As measured, Al2O3 (ceramic, at 2460 MHz, sintered, density 3.91 g/cm3, 1555 K) is found to have a static permittivity of 11.25. As measured, TiO2 (P42/mnm, powder, rutile, natural red rutile, high frequency) is found to have a static permittivity of 117. Nb2O5 (H, average value, along perpendicular to b) was studied experimentally, and its static permittivity equals 30. As measured, SiO2 (quartz, free (unclamped), along a) is found to have a static permittivity of 4.5. As measured, KI (Fm-3m, NaCl structure, at 1 MHz, 295 K) is found to have a static permittivity of 5.12. Al2O3 (sapphire, 100 Hz to 8.5 GHz, in the basal plane, 297 K) was studied experimentally, and its static permittivity equals 9.3. MnTe (hexagonal, unpolarised light, 300 K) was studied experimentally, and its static permittivity equals 19.3. Ba(Zn0.0833Mg0.25Nb0.6667)O3 (ceramic, at microwave frequency) was studied experimentally, and its static permittivity equals 34. Al2O3 (R-3c, ceramic, α, corundum, high purity, near theoretical density, microwave frequency) was studied experimentally, and its static permittivity equals 10. As measured, Na0.1875Bi0.1875Ba0.625Ti0.5Zr0.5O3 (ceramic, 298 K) is found to have a static permittivity of 455. KNbO3 (at 100 kHz, along a, 298 K) was studied experimentally, and its static permittivity equals 140. As measured, BaSO4 (principal axis I) is found to have a static permittivity of 7.62.